Reported measurements

formula & method & refractive index \\
\hline
Ba(UO2)4(PO4)2(OH)4(H2O)8 (at 589 nm, bergenite, least principal value) & experiment & 1.66 \\